## SiO2 (quartz, along c, 293 K)
Measured results
static permittivity: 4.4

## Mg2TiO4 (spinel, at 1 MHz, 293 K)
Measured results
static permittivity: 14

## SiO2 (amorphous, film, electron-beam-assisted CVD, 350 °C substrate)
Measured results
static permittivity: 3.61

## NiWO4 (tensor component 22, 5-500 kHz, along b, 298 K)
Measured results
static permittivity: 13.6